Band gap
- zirconium trisulfide (ZrS3): 2.1 eV
- Re6S8Br2: 1.7 eV
- Ga4SnS7: 3.1 eV
- ZnDy2S4: 3.1 eV